Experimental results

In the laboratory, BaFe12O19 (hexagonal ferrite) shows a Curie temperature of 430 °C. According to lab measurements, Mg1.1333Fe1.8Nb0.0667O4 (Fd-3m, ceramic, spinel, slowly cooled from 1200 C) has a Curie temperature of 319 °C. In the laboratory, Co0.25Pt0.75 (slowly cooled alloy) shows a Curie temperature of 13 °C. According to lab measurements, Ni0.388Fe0.612 has a Curie temperature of 310 °C. According to lab measurements, Fe0.764Al0.236 (nominal 13% Al by weight) has a Curie temperature of 400 °C. According to lab measurements, Ca2FeMoO6 (ordered perovskite) has a Curie temperature of 104 °C. According to lab measurements, Co62Fe4Ni4Si10B20 (amorphous) has a Curie temperature of 207 °C. In the laboratory, Er (hcp) shows a Curie temperature of -253 °C. According to lab measurements, Co0.967Ti0.033 (α) has a Curie temperature of 1103 °C. In the laboratory, Ni0.98Al0.02 shows a Curie temperature of 293 °C. In the laboratory, Ni (99.0% Ni, annealed) shows a Curie temperature of 360 °C. According to lab measurements, Fe0.937Si0.063 has a Curie temperature of 740 °C.